{"formula": "Ni (for Pu, 1298 to 1398 K)", "source": "experimental", "diffusion prefactor D0 [cm²/s]": 0.17}
{"formula": "Mo0.2Nb0.8 (chemical interdiffusion, for Mo, 1673 to 2648 K)", "source": "experimental", "diffusion prefactor D0 [cm²/s]": 13.5}
{"formula": "GaAs (for Sn, 700 to 1250 K)", "source": "experimental", "diffusion prefactor D0 [cm²/s]": 0.038}
{"formula": "Si (neutral-vacancy component, for P)", "source": "experimental", "diffusion prefactor D0 [cm²/s]": 3.9}
{"formula": "Y2O3 (polycrystal, in air, from oxidation, for O, 1273 to 1773 K)", "source": "experimental", "diffusion prefactor D0 [cm²/s]": 7.2}
{"formula": "Cr (for Ni, 1500 to 1689 K)", "source": "experimental", "diffusion prefactor D0 [cm²/s]": 3.35}
{"formula": "CdSe (congruently subliming composition, for Se, 973 to 1273 K)", "source": "experimental", "diffusion prefactor D0 [cm²/s]": 0.022}
{"formula": "Si (interstitial diffusion, for Ti, 873 to 1423 K)", "source": "experimental", "diffusion prefactor D0 [cm²/s]": 0.12}
{"formula": "Au0.95Al0.05 (polycrystal, for Al, 550 to 1150 K)", "source": "experimental", "diffusion prefactor D0 [cm²/s]": 0.0003}
{"formula": "Mg (polycrystal, for Zn, 740 to 893 K)", "source": "experimental", "diffusion prefactor D0 [cm²/s]": 0.41}
{"formula": "Ti0.5V0.5 (polycrystal, for U, 1173 to 1673 K)", "source": "experimental", "diffusion prefactor D0 [cm²/s]": 0.65}
{"formula": "Fe3Al (A2/B2, approximate composition, for Zn)", "source": "experimental", "diffusion prefactor D0 [cm²/s]": 1.8}
{"formula": "Ge (for Cd, 1023 to 1223 K)", "source": "experimental", "diffusion prefactor D0 [cm²/s]": 1.75e+09}
{"formula": "SiO2 (for O, 1123 to 1523 K)", "source": "experimental", "diffusion prefactor D0 [cm²/s]": 2e-09}
{"formula": "Mg2SiO4 (olivine, Ni-Mg interdiffusion, extrapolated to pure forsterite, for Ni, along c)", "source": "experimental", "diffusion prefactor D0 [cm²/s]": 223}
{"formula": "SiO2 (amorphous, fused silica, Herasil silica glass, homogeneous, for Na, 1473 to 1673 K)", "source": "experimental", "diffusion prefactor D0 [cm²/s]": 0.000789}
{"formula": "U (γ, chemical diffusion, dilute, for Ba, 1123 to 1313 K)", "source": "experimental", "diffusion prefactor D0 [cm²/s]": 0.112}
{"formula": "NiAl2O4 (spinel, for Fe)", "source": "experimental", "diffusion prefactor D0 [cm²/s]": 1.33}
{"formula": "Ti (Im-3m, β, dilute, for Sn, 1226 to 1523 K)", "source": "experimental", "diffusion prefactor D0 [cm²/s]": 0.00038}
{"formula": "Cd (hcp, for Cd)", "source": "experimental", "diffusion prefactor D0 [cm²/s]": 0.05}
{"formula": "Si (neutral vacancy component, for As)", "source": "experimental", "diffusion prefactor D0 [cm²/s]": 0.066}
{"formula": "Si (reanalysed data, for C, 1343 to 1673 K)", "source": "experimental", "diffusion prefactor D0 [cm²/s]": 1.9}
{"formula": "Si (for Tm, 1373 to 1553 K)", "source": "experimental", "diffusion prefactor D0 [cm²/s]": 0.008}
{"formula": "GaAs (low concentration limit, average D, for Sn)", "source": "experimental", "diffusion prefactor D0 [cm²/s]": 0.038}
{"formula": "Mg (chemical diffusion, for He, 673 to 848 K)", "source": "experimental", "diffusion prefactor D0 [cm²/s]": 60}
{"formula": "Ti0.9Cr0.1 (beta, for Cr, 1198 to 1473 K)", "source": "experimental", "diffusion prefactor D0 [cm²/s]": 0.02}
{"formula": "GaAs (for Zn, 923 to 1073 K)", "source": "experimental", "diffusion prefactor D0 [cm²/s]": 4.6}
{"formula": "Al (for Al, 515 to 770 K)", "source": "experimental", "diffusion prefactor D0 [cm²/s]": 0.137}
{"formula": "Si (least-squares fit of all diffusivity results, for Fe, 293 to 1523 K)", "source": "experimental", "diffusion prefactor D0 [cm²/s]": 0.0013}
{"formula": "Fe0.98Sb0.02 (chemical diffusion, for Sb, 973 to 1223 K)", "source": "experimental", "diffusion prefactor D0 [cm²/s]": 0.022}
{"formula": "Si (for B)", "source": "experimental", "diffusion prefactor D0 [cm²/s]": 30}
{"formula": "InSb (for Cd)", "source": "experimental", "diffusion prefactor D0 [cm²/s]": 0.00013}